Reported measurements

## CsF (4d5/2, for Cs)
Measured results
core-level binding energy: 76.1 eV

## Re (4f5/2, for Re)
Measured results
core-level binding energy: 42.9 eV

## Cs7O (5p1/2, Cs in Cs11O3 cluster, for Cs)
Measured results
core-level binding energy: 13.2 eV

## Fe4N (2p, for Fe)
Measured results
core-level binding energy: 708.5 eV